composition & method & thermal conductivity [W/(m K)] \\
\hline
Pt & experiment & 74 \\
Bi2Te3 (lattice part, bulk) & experiment & 1.03 \\
Au0.703Cu0.297 (composition converted from weight %, 273.15 K) & experiment & 55.8 \\
BeO (P63mc, ceramic, wurtzite, 99.5% purity, 298 K) & experiment & 260 \\
KBr (298 K) & experiment & 3.64 \\
CaCO3 (calcite, along c, 673 K) & experiment & 2.13 \\
Co0.79Fe0.105Ni0.105Sb3 (Im-3, skutterudite, lattice part) & experiment & 3.5 \\
LaNb3O9 (A-site deficient perovskite, 500 K) & experiment & 2 \\
W (80 K) & experiment & 230 \\
Hg (solid, highest-purity specimen, 80 K) & experiment & 33 \\
Cu1.97S (polycrystal, p-type, spark plasma sintered, 1000 K) & experiment & 0.48 \\
Al2Si4O10(OH)2 (polycrystal, pyrophyllite, mixed-orientation aggregate, average) & experiment & 4.5 \\
AlN (ceramic, low-temperature peak value of polycrystalline ceramic, 180 K) & experiment & 150 \\
C (Fd-3m, diamond, type IIa, 100 K) & experiment & 10000 \\
BN (polycrystal, hexagonal, pyrolytic BN, textured, along a, 1088 K) & experiment & 62.8 \\
SiO2 (amorphous, 200 K) & experiment & 1.14 \\
Na8Si46 (clathrate Si-46, almost constant with temperature) & experiment & 5 \\
Zn (pure, 373 K) & experiment & 109 \\
InSe (R3m, γ, exfoliated nanoscale flake on silicon, from model fit, in the basal plane) & experiment & 2.16 \\
Mg (99+% purity, 293 K) & experiment & 159 \\
Eu (Im-3m, bcc, 300 K) & experiment & 13.9 \\
Be (structural metal) & experiment & 208 \\
MgO (873 K) & experiment & 12 \\
W (Im-3m, bcc) & experiment & 163.3 \\
Ni (800 K) & experiment & 67.4 \\
TiNiSn (polycrystal, half-Heusler, approximate, total, arc melted and annealed, 298 K) & experiment & 8 \\
Al2O3 (ceramic, 293 K) & experiment & 29.1 \\
Mg2Al4Si5O18 (ceramic, cordierite, sintered body of density 2.3 g/cm3, 0-1% water absorption, 1073 K) & experiment & 2.3 \\
Al (fcc, 373 K) & experiment & 240 \\
Pb (99.9% chemical lead, 293 K) & experiment & 35 \\
K (293 K) & experiment & 110 \\
NaCl (cubic, 500 K) & experiment & 4 \\